{"formula": "Mg2SiO4 (ceramic, forsterite, 4-12% porosity, 1273 K)", "source": "measured", "thermal conductivity [W/(m K)]": 2}